Values from experiment

Zn2Mo3O8 (film, direct, polycrystalline PLD film, UV-visible Tauc plot) | measured | optical gap 1.9 eV
Cu3VS4 (sulvanite type, optical) | measured | optical gap 1.3 eV
ZnO (film, hexagonal, direct, undoped, sputtered, approximate, optical transmittance) | measured | optical gap 3.24 eV
HgO | measured | optical gap 1.9 eV
La0.15Y1.85O3 (powder, cubic yttria, from absorption onset at 225 nm, as-synthesised nanocrystalline powder, UV-visible absorption edge) | measured | optical gap 5.55 eV
CeO2 (cube-like particles, photocatalyst sample, UV-Vis absorption) | measured | optical gap 3.16 eV
ZnO (diffuse reflectance spectroscopy) | measured | optical gap 3.1 eV
Bi2S3 (film, RF-sputtered at room temperature, Tauc plot) | measured | optical gap 1.21 eV